composition	hyperfine field (experimental) [T]
CdCr2Se4 (111mCd probe, A-site, ferromagnetic state, for Cd)	11.3
Fe3O4 (powder, magnetite, B site, nearly stoichiometric, formed in oxidized basalt, for Fe)	45.7
Y3Fe5O12 (Ia-3d, garnet, tetrahedral d site, for Fe, 85 K)	46
Mg0.5Zn0.5Fe2O4 (spinel, B-site, approximate, for Fe, 77 K)	48.5